Reported measurements

By experiment, one obtains for SrZrO3 (mean over a temperature range) a linear thermal expansion coefficient of 9.6 10⁻⁶/K.